Reported measurements

compound & method & resistivity [μΩ cm] \\
\hline
Pu (ε, 783 K) & experiment & 111 \\
VN & experiment & 85 \\
K (polycrystal, 298 K) & experiment & 7.4 \\
Y (electrical conductivity, 273 K) & experiment & 59 \\
Fe3O4 (Fd-3m, magnetite, inverse spinel, conductivity, approximate value, 298 K) & experiment & 5000 \\
Gd (hexagonal, 273 K) & experiment & 137 \\
TiSi2 (orthorhombic) & experiment & 15 \\
W2B5 (hexagonal) & experiment & 18 \\
Cu0.978Ni0.022 (formula converted from nominal weight percent) & experiment & 5 \\
YB4 (ceramic, sintered) & experiment & 35 \\
Au (fcc, 273 K) & experiment & 2 \\
Au (100 K) & experiment & 0.65 \\
Ag (673 K) & experiment & 4 \\
Au (film, evaporated or sputtered, 77 K) & experiment & 0.43 \\
W (Im-3m, polycrystal, bcc, pure recrystallised wire, normal temperature) & experiment & 5.5 \\
Ta2C (hexagonal L'3 type) & experiment & 80 \\